{"formula": "FeTiO3 (ilmenite)", "source": "measured", "Curie-Weiss temperature [K]": 17}
{"formula": "GdCl3", "source": "measured", "Curie-Weiss temperature [K]": 2.3}
{"formula": "CsO3", "source": "measured", "Curie-Weiss temperature [K]": -10}
{"formula": "CeCu4Al8 (I4/mmm, ThMn12 type)", "source": "measured", "Curie-Weiss temperature [K]": -17}
{"formula": "HoGa2 (P6/mmm, AlB2 type)", "source": "measured", "Curie-Weiss temperature [K]": -1}
{"formula": "GdCoO3 (powder, fit 370-500 K, 370 to 500 K)", "source": "measured", "Curie-Weiss temperature [K]": -70}
{"formula": "Pb0.94Mn0.06Te (Fm-3m, NaCl type, Curie-Weiss fit 300-650 K)", "source": "measured", "Curie-Weiss temperature [K]": 0}
{"formula": "Cs3CoCl5 (Curie-Weiss fit with temperature-independent term, 0.1 T, in the basal plane, 30 to 300 K)", "source": "measured", "Curie-Weiss temperature [K]": -3.3}